Values from experiment

Mg (P63/mmc, hcp) by measurement -> shear modulus 17.4 GPa